Experiment gives Al (Fm-3m, fcc) a unit cell of a = 4.05 Å.

Experiment gives LaS (Fm-3m, powder, rocksalt) a unit cell of a = 5.86 Å.

Experiment gives Li0.2Mn2O4 (Fd-3m, powder, spinel) a unit cell of a = 8.03 Å.

Experiments find that Fe4Al2(CO3)(OH)12(H2O)3 (caresite) has a unit cell of a = 10.8 Å, c = 22.48 Å.

Experiment gives Ti0.57Fe0.43 (Pm-3m, B2 (CsCl type), metastable, splat-cooled) a unit cell of a = 3.01 Å.

Experiment gives Tm2TeO6 (hexagonal) a unit cell of a = 10.39 Å, c = 9.85 Å.

Experiments find that ThSb2 (P4/nmm, Cu2Sb type (C38)) has a unit cell of a = 4.35 Å, c = 9.17 Å.

Experiments find that U3O8 (γ, probable hexagonal cell, made at high oxygen pressure) has a unit cell of a = 8.78 Å, c = 9.18 Å.

Experiment gives PdO (P42/mmc) a unit cell of a = 3.03 Å, c = 5.33 Å.

Experiment gives Pb7S2Br10 (hexagonal) a unit cell of a = 12.3 Å.

Experiments find that UN2 (Fm-3m, CaF2 type) has a unit cell of a = 5.3 Å.

Experiments find that NaNb3O8 (powder, orthorhombic, Pmnm or Pmn21) has a unit cell of a = 8.77 Å, b = 10.16 Å, c = 3.78 Å.

Experiment gives Fe (Im-3m, bcc, 1781 K) a unit cell of a = 2.94 Å.

Experiments find that Cd0.1Zn0.9S (film, cubic, nanocrystalline, about 2 nm crystallites, single broad peak) has a unit cell of a = 5.5 Å.

Experiment gives CaMn(SiO3)2 (bustamite) a unit cell of a = 7.74 Å, b = 7.16 Å, c = 13.82 Å.

Experiment gives CdS (cubic) a unit cell of a = 5.82 Å.

Experiment gives U (γ, bcc) a unit cell of a = 3.52 Å.

Experiment gives YBa2Cu3O7 (orthorhombic 123) a unit cell of b = 3.89 Å.

Experiments find that CaGd0.5Ta0.5O3 (monoclinic perovskite) has a unit cell of b = 4.04 Å.

Experiments find that AgCd (Pm-3m, β', CsCl type, 298 K) has a unit cell of a = 3.33 Å.

Experiments find that Mg0.5Bi0.8Ti0.65O3 (Pm-3m, cubic perovskite, quenched from 1100 C) has a unit cell of a = 3.98 Å.

Experiments find that NiMnSb (C1) has a unit cell of a = 5.9 Å.

Experiments find that C (graphite, 293 K) has a unit cell of a = 2.46 Å, c = 6.7 Å.

Experiments find that Ag0.43(VO)(PO4)(H2O)2 has a unit cell of a = 6.29 Å, b = 6.28 Å, c = 13.24 Å.